Values from experiment

## Cu0.626Pd0.374 (50 wt% Cu, 300 K)
Measured results
resistivity: 27.86 μΩ cm